{"formula": "Co (polycrystal, at 900 Oe)", "source": "experimental", "saturation magnetostriction [10⁻⁶]": -62}
{"formula": "Fe83.78Ga16.0C0.22 (value is (3/2)lambda100, not lambda100; water-quenched, along [100])", "source": "experimental", "saturation magnetostriction [10⁻⁶]": 310}
{"formula": "(MnO)57(Fe2O3)43 (nominal oxide composition, along [111], 300 K)", "source": "experimental", "saturation magnetostriction [10⁻⁶]": -13}
{"formula": "Ni0.6Fe0.4 (300 K)", "source": "experimental", "saturation magnetostriction [10⁻⁶]": 25}
{"formula": "Fe87Al13", "source": "experimental", "saturation magnetostriction [10⁻⁶]": 40}
{"formula": "TbZn (Pm-3m, CsCl type, along [100], 77 K)", "source": "experimental", "saturation magnetostriction [10⁻⁶]": 5400}
{"formula": "MnFe2O4 (along [111], 298 K)", "source": "experimental", "saturation magnetostriction [10⁻⁶]": 4.5}
{"formula": "Ni97.6Co0.5Sn1.4 (polycrystal, 90 K)", "source": "experimental", "saturation magnetostriction [10⁻⁶]": -32}
{"formula": "MnFe2O4 (Fd-3m, spinel, along [100], 298 K)", "source": "experimental", "saturation magnetostriction [10⁻⁶]": -25}
{"formula": "Co (polycrystal, annealed, approximate, strongly sample-dependent)", "source": "experimental", "saturation magnetostriction [10⁻⁶]": -50}
{"formula": "Fe77.5Si10B12.5 (amorphous, as-quenched wire)", "source": "experimental", "saturation magnetostriction [10⁻⁶]": 35}
{"formula": "NiFe2O4 (along [100], 298 K)", "source": "experimental", "saturation magnetostriction [10⁻⁶]": -40}
{"formula": "NiMn0.02Fe1.9O4 (polycrystal, 95.4% dense)", "source": "experimental", "saturation magnetostriction [10⁻⁶]": -22}
{"formula": "(MgO)57(Fe2O3)43 (nominal oxide composition, along [100], 300 K)", "source": "experimental", "saturation magnetostriction [10⁻⁶]": -26}
{"formula": "Ni0.8167Fe0.1387V0.0446 (along [111])", "source": "experimental", "saturation magnetostriction [10⁻⁶]": -0.52}
{"formula": "Fe78Nb5B17 (amorphous, melt-spun metallic glass, 298 K)", "source": "experimental", "saturation magnetostriction [10⁻⁶]": 12}